By experiment, one obtains for Mg2SiO4 (forsterite (α), 298 K) a pressure derivative of the bulk modulus of 4.2. By experiment, one obtains for CoO (isothermal) a pressure derivative of the bulk modulus of 3.9.